composition, source, density [g/cm³]
"Mn0.44Ti0.51O (Fd-3m, spinel type, X-ray, vacancies not counted)", experimental, 5.3
"Mg7Si3O12F2 (Pnma, humite, 298 K)", experimental, 3.2